Laboratory data

- RbF (cF8): unit cell (experimental) a = 5.64 Å
- Ag3AsS3 (xanthoconite, A2/a setting): unit cell (experimental) a = 16.98 Å, b = 6.21 Å, c = 11.99 Å
- NaTaO3 (perovskite (E2_1), indexed as cubic perovskite type): unit cell (experimental) a = 3.89 Å
- U (α, orthorhombic): unit cell (experimental) a = 2.85 Å, b = 5.87 Å, c = 4.96 Å
- PdGa (P213, cubic P2_13): unit cell (experimental) a = 4.9 Å
- NiAl (Pm-3m, B2 (CsCl type), stoichiometric): unit cell (experimental) a = 2.89 Å
- InCrO3 (orthorhombic): unit cell (experimental) a = 5.17 Å, b = 5.36 Å, c = 7.54 Å
- SnI4 (Pa-3, D1_1 (SnI4 type)): unit cell (experimental) a = 12.25 Å
- Na3V(PO3)3N (cubic): unit cell (experimental) a = 9.44 Å
- CdHg3Cl2(SCN)6 (rhombohedral): unit cell (experimental) a = 11.21 Å, c = 59.92 Å
- Ne (Fm-3m, fcc): unit cell (experimental) a = 4.47 Å
- CuFeS1.8 (powder, γ-chalcopyrite, tetragonal): unit cell (experimental) a = 10.6 Å, c = 5.38 Å